Values from experiment

- Na3AlF6 (at 589 nm, cryolite, monoclinic): birefringence (measured) 0.001
- LiIO3 (P63, at 1060 nm, α): birefringence (measured) 0.1406
- SiO2 (quartz, green light, optically positive): birefringence (measured) 0.009
- KAlSi3O8 (at 589 nm, microcline, approximate value): birefringence (measured) 0.008
- CaSO4(H2O)2 (C2/c, at 589 nm, gypsum): birefringence (measured) 0.01
- SiO2 (at 589 nm, coesite): birefringence (measured) 0.006
- K2Fe(SeO4)2(H2O)6 (at 589 nm, monoclinic Tutton's salt): birefringence (measured) 0.025
- KAlSi3O8 (at 589 nm, microcline, maximum birefringence): birefringence (measured) 0.006